## Si0.8Ge0.2 (polycrystal, n-type, ball milled, spark plasma sintered)
Experimental results
nanoindentation hardness: 13.7 GPa

## CrN (film, coating on carburised steel)
Experimental results
nanoindentation hardness: 22.3 GPa

## Bi3Se2Te (film, 200 nm PLD film grown at 2.0e-5 Torr He, nanocrystalline)
Experimental results
nanoindentation hardness: 2.5 GPa

## Al (polycrystal, matrix of roll-bonded Al/Ti laminate, annealed 24 h at 600 C, 20 mN maximum load, 298 K)
Experimental results
nanoindentation hardness: 0.42 GPa

## SiC (P63mc, 6H)
Experimental results
nanoindentation hardness: 45.8 GPa

## Ta (296.4 K)
Experimental results
nanoindentation hardness: 1.58 GPa

## Si (film, undoped LPCVD polysilicon, at 50 nm indentation depth, 298 K)
Experimental results
nanoindentation hardness: 12 GPa

## Au (film, electroplated, 50 nm peak indentation depth)
Experimental results
nanoindentation hardness: 4 GPa

## Al2O3 (sapphire, unannealed, approximate)
Experimental results
nanoindentation hardness: 28 GPa

## Ti (film, 1310 nm thick film)
Experimental results
nanoindentation hardness: 3.34 GPa

## Bi2Te3 (film, c-axis oriented, granular, deposited at 300 C)
Experimental results
nanoindentation hardness: 3.4 GPa

## Cr0.52Al0.48N (Fm-3m, film, B1 NaCl type, sputtered 600 nm film on Si(100), nanocrystalline)
Experimental results
nanoindentation hardness: 24 GPa

## BN (polycrystal, cubic, approximate value, Berkovich indenter)
Experimental results
nanoindentation hardness: 55 GPa

## V2AlC (film, magnetron sputtered, 35 eV ion bombardment, densified coating)
Experimental results
nanoindentation hardness: 21 GPa

## CrN (film)
Experimental results
nanoindentation hardness: 18 GPa

## B4C (10 mN load, individual grain)
Experimental results
nanoindentation hardness: 48.9 GPa

## CrN (film, fcc, reactively magnetron sputtered film)
Experimental results
nanoindentation hardness: 21 GPa

## Si (N-doped Czochralski wafer bulk, Berkovitch tip, 5 mN load)
Experimental results
nanoindentation hardness: 11.3 GPa

## AlCrMoTaTiZrN6 (Fm-3m, film, NaCl type fcc)
Experimental results
nanoindentation hardness: 40 GPa

## Si (substrate, 300 uN load)
Experimental results
nanoindentation hardness: 13 GPa

## Bi2Te3 (film, deposited at 250 C, crystallite size 40 nm)
Experimental results
nanoindentation hardness: 4 GPa

## C (amorphous, indentation hardness; particles from ball-milled C60 at 8 GPa, 800 C)
Experimental results
nanoindentation hardness: 32 GPa

## TiB2 (film, 300 nm pulsed-laser-deposited film on oxidized Si(111), substrate influence likely)
Experimental results
nanoindentation hardness: 16.5 GPa

## SiC (F-43m, film, 3C, single-crystal film on (100) Si, 298 K)
Experimental results
nanoindentation hardness: 31.198 GPa

## SiO2 (amorphous, fused silica, peak load 8926 uN)
Experimental results
nanoindentation hardness: 9.7 GPa

## Si3N4 (ceramic, typical polycrystalline value, 298 K)
Experimental results
nanoindentation hardness: 24.9 GPa

## Au (film, 2000 nm film on Si, grain size 126 nm, pile-up corrected, average for depth/thickness above 0.2)
Experimental results
nanoindentation hardness: 1.11 GPa